Laboratory data

By experiment, one obtains for CaCl2 (298.15 K) a formation enthalpy of -795 kJ/mol.

By experiment, one obtains for VB2 (hexagonal, 298 K) a formation enthalpy of -204 kJ/mol.

By experiment, one obtains for TlCl (Pm-3m, CsCl type) a formation enthalpy of -204 kJ/mol.

By experiment, one obtains for CaFeSi2O6 (C2/c, hedenbergite, 298 K) a formation enthalpy of -2840 kJ/mol.

Measurements on ZrB2 (P6/mmm, AlB2 type, 298 K) yield a formation enthalpy of -322 kJ/mol.

Measurements on P (red, 298.15 K) yield a formation enthalpy of -18 kJ/mol.

By experiment, one obtains for Hg2(N3)2 (298 K) a formation enthalpy of 594 kJ/mol.

Measurements on OsO4 yield a formation enthalpy of -388 kJ/mol.

By experiment, one obtains for Ni2Al3 (hexagonal, 298 K) a formation enthalpy of -282 kJ/mol.

By experiment, one obtains for Fe2SiO4 (298.15 K) a formation enthalpy of -1480 kJ/mol.

By experiment, one obtains for LaCl3 (293 K) a formation enthalpy of -1120 kJ/mol.

By experiment, one obtains for (NH4)2SO4 (298 K) a formation enthalpy of -1180 kJ/mol.